Measured properties

In the laboratory, SnO2 (film, 1.3e+20 carriers per cm³, ALD film grown with O2, n-type, Burstein-Moss shifted) shows an optical gap of 3.54 eV.
In the laboratory, ZnO (film, 4.4e+20 carriers per cm³, indium-doped, nanostructured film) shows an optical gap of 3.27 eV.
In the laboratory, Si0.9H0.1 (amorphous, film, hydrogenated amorphous silicon, intrinsic, about 10% H) shows an optical gap of 1.7 eV.
In the laboratory, ZnO (linear extrapolation to 0 K, approximate, 0 K) shows an optical gap of 3.37 eV.
In the laboratory, Ta2O5 (amorphous, film, ion-beam sputtered, after annealing in air, spectrophotometry) shows an optical gap of 4.13 eV.
According to lab measurements, Na0.792K0.008Ba0.2Nb0.8Ti0.2O3 (ceramic, direct-gap Tauc extrapolation, UV-visible Tauc plot) has an optical gap of 3.42 eV.
In the laboratory, CdS (film, as-deposited by chemical bath, UV-visible transmission) shows an optical gap of 2.44 eV.
According to lab measurements, GeTe (crystalline, approximate absorption edge, probably Burstein-shifted above the true gap) has an optical gap of 0.8 eV.